Q: What unit cell has been measured for CuPbTeO5(H2O) (powder, andychristyite, triclinic)?
A: a = 5.323 Å, b = 7.099 Å, c = 7.521 Å.

Q: What unit cell has been measured for GaN (hexagonal, in-plane interatomic distance on (0001) surface)?
A: a = 3.19 Å.

Q: What unit cell has been measured for MnOOH (groutite (alpha))?
A: a = 10.76 Å, b = 2.89 Å, c = 4.58 Å.

Q: What unit cell has been measured for Ta5Ge3 (β, Mo5Si3 type)?
A: a = 10.01 Å, c = 5.15 Å.